Laboratory data

composition, source, superconducting temperature [K]
"YBa2Cu3O6.97 (ceramic, orthorhombic)", measured, 91
"Bi2Pb0.3Sr2Ca2Cu2.6Co0.4O10.0932 (ceramic, Bi-2223, orthorhombic, nominal composition, sample 69% Bi-2223 with Bi-2212, zero resistance not reached)", measured, 108
"Hg0.8Tl0.2Ba2Ca2Cu3O8.489 (ceramic, Hg-1223, sintered in capsule, annealed in oxygen flow)", measured, 115
Nb, measured, 9.31
Nb0.92Sn0.08 (Nb-base solid solution), measured, 5.6
Cd, measured, 0.5
HgBa2Ca6Cu7O16 (optimally doped), measured, 80
"Pr2Ba4Cu7O14.28 (polycrystal, zero resistance, vacuum-reduced and quenched)", measured, 22
ZrN, measured, 9.4
"LiMo6S8 (R-3, Chevrel)", measured, 4
YBa2Cu3O7 (nominal O7-δ), measured, 91.6
"Nb3Os2 (P42/mnm, CrFe type (tP30))", measured, 1.85
"YBa2Cu3O7 (film, epitaxial, oxygen slightly deficient)", measured, 90
Mo, measured, 0.9
"Tl2CaBa2Cu2O8 (nominal oxygen content, optimum Tc)", measured, 119
"GaSb (β-Sn type, high-pressure phase retained at 1 bar, made at 67 kbar and 473 K)", measured, 4.2